Experimental results

## PbMoO4 (tetragonal 4/m)
Experimental results
elastic constant C66: 33.7 GPa

## SiO2 (α-quartz, just below alpha-beta transition, 843 K)
Experimental results
elastic constant C66: 49.7 GPa

## NaAlSi3O8 (low albite, triclinic; x2 parallel to b, x1 perpendicular to b and c)
Experimental results
elastic constant C66: 33.5 GPa

## Na0.76Ca0.24Al1.24Si2.76O8 (plagioclase, natural An24, finely twinned, treated as monoclinic, X=a Y=b Z=c*)
Experimental results
elastic constant C66: 33.3 GPa

## TeO2 (paratellurite, constant electric field)
Experimental results
elastic constant C66: 66 GPa

## NH4H2PO4 (tetragonal)
Experimental results
elastic constant C66: 5.9 GPa

## YLiF4 (tetragonal, 298 K)
Experimental results
elastic constant C66: 17.7 GPa

## Cd
Experimental results
elastic constant C66: 38 GPa